Values from experiment

| composition | unit cell, measured |
|---|---|
| Ni3N (P6322, Fe3N type) | a = 2.66 Å, c = 4.3 Å |
| SrMoO3 (perovskite, cubic or pseudocubic perovskite cell) | a = 3.98 Å |
| Bi2Rb (Fd-3m, C15 Cu2Mg type) | a = 9.6 Å |
| S (rhombohedral, S6 rings) | a = 10.82 Å, c = 4.28 Å |
| Co2C (Co2N type, orthorhombic) | a = 2.89 Å |
| NbBr3.04 (P-3m1, α-Nb3Cl8 type) | a = 7.26 Å, c = 12.94 Å |
| Na31Pb8 (face-centred cubic) | a = 13.3 Å |
| Pb5(OH)5Cu(S2O3)3(H2O)2 (steverustite) | a = 12.56 Å, b = 8.9 Å, c = 18.01 Å |
| GaN (film, wurtzite, strained 1.6 um epitaxial film on silicon) | a = 3.19 Å, c = 5.18 Å |
| Ca (α, cF4, 298 K) | a = 5.59 Å |
| Tl2Ba2Ca2Cu3O10 (tetragonal) | a = 3.85 Å, c = 35.58 Å |
| ErK(PO3)4 (type VII) | a = 11.75 Å, b = 10.32 Å, c = 17.31 Å |